- Ca3Al2(SiO4)3 (Ia-3d, grossular garnet, adiabatic, near end-member composition, 298 K): bulk modulus (measured) 167.8 GPa
- SrF2 (Fm-3m): bulk modulus (measured) 69.9 GPa
- Fe3O4 (Fd-3m, magnetite, isothermal, natural crystal): bulk modulus (measured) 180 GPa
- SiC (F-43m, β (3C), from elastic constants, 298 K): bulk modulus (measured) 225 GPa
- Cu (polycrystal, annealed electrolytic copper, 293 K): bulk modulus (measured) 139 GPa
- Ti2SC: bulk modulus (measured) 145 GPa
- Mg1.8Fe0.2SiO4 (Pnma, olivine, adiabatic, 1500 K): bulk modulus (measured) 107.8 GPa
- FeGeO3: bulk modulus (measured) 90 GPa
- K (isothermal, zero pressure): bulk modulus (measured) 3.35 GPa
- ZnS (F-43m, zincblende): bulk modulus (measured) 75 GPa
- SrO (Fm-3m, rock salt, from stiffness constants): bulk modulus (measured) 82.37 GPa
- Ti2GeC (P63/mmc, 298 K): bulk modulus (measured) 211 GPa